Reported measurements

compound & method & effective paramagnetic moment [μB] \\
\hline
TbS (apparent moment at ordinary temperatures, for Tb) & experiment & 9.6 \\
ErCoSn (Pnma, TiNiSi type, for Er) & experiment & 9.6 \\
CaLaBaCu2.91Fe0.09O7 (Curie-Weiss fit 80-300 K, whole moment assigned to Fe, for Fe) & experiment & 4.1 \\
GdRhSi (Pnma, TiNiSi type, for Gd) & experiment & 7.5 \\
YbPd3 (Pm-3m, AuCu3 type, for Yb) & experiment & 4.3 \\
Yb2(SO4)3(H2O)8 (mean moment at 300 K, for Yb, 300 K) & experiment & 4.5 \\
Cs2RhF6 (for Rh, 295 K) & experiment & 2 \\
Ce2Ni2Sn (Immm, W2CoB2 type, Curie-Weiss fit above 80 K with Pauli term, for Ce) & experiment & 2.3 \\
MnCl2 (R-3m, CdCl2 type, Curie-Weiss fit above about 15 K, for Mn) & experiment & 5.7 \\
ReCl5 (from three measurements, for Re) & experiment & 2.3 \\
(Pd0.975Ag0.025)0.99Fe0.01 (includes host polarization and superparamagnetic clustering, for Fe) & experiment & 12 \\
Li2TbO3 (for Tb) & experiment & 7.6 \\